{"formula": "SiO (amorphous, film, evaporated, 4500 A thick, maximum dielectric strength, 298 K)", "source": "experimental", "breakdown field [MV/cm]": 2.95}
{"formula": "BeO (ceramic)", "source": "experimental", "breakdown field [MV/cm]": 0.138}
{"formula": "AlN (film, polycrystalline, MOMBE-grown at 400 C on GaN)", "source": "experimental", "breakdown field [MV/cm]": 1.2}
{"formula": "SiC (4H)", "source": "experimental", "breakdown field [MV/cm]": 2}